| composition | unit cell, lab-measured |
|---|---|
| Gd2Co14BH3.1 (P42/mnm, tetragonal, 298 K) | a = 8.66 Å, c = 11.83 Å |
| NaOH | a = 3.4 Å, b = 3.4 Å, c = 11.38 Å |
| CdSnP2 | a = 5.9 Å |
| Ca0.90Sr0.10RuO3 (polycrystal, nominal composition, minor RuO2 second phase, 298 K) | a = 5.52 Å |
| Zr5Pb3 (P63/mcm, Mn5Si3 type) | a = 8.53 Å |
| FeOOH (goethite) | b = 3.03 Å |
| SrO (Fm-3m, rock-salt) | a = 5.14 Å |
| TbB2C (P42/mbc) | a = 6.79 Å, c = 7.52 Å |
| KVF3 (Pm-3m, cubic perovskite) | a = 4.13 Å |
| NaH | a = 4.88 Å |
| ZnTm2S4 (Er2MnS4 type) | a = 7.73 Å, b = 13.23 Å, c = 6.26 Å |
| Li6Tb2O7 | a = 10.56 Å, b = 6.13 Å, c = 5.47 Å |